composition	unit cell (experimental)
Pb5(VO4)3F (P63/m, powder, apatite)	a = 10.1 Å, c = 7.34 Å
TbIrGe2 (YIrGe2 type)	a = 4.266 Å, b = 15.95 Å, c = 8.829 Å
YBa2Cu3O7 (powder, 18O gas-phase exchanged, 53 h at 950 C, near full oxygenation)	a = 3.823 Å, b = 3.888 Å, c = 11.679 Å
SiC (R3m, 15R)	a = 3.073 Å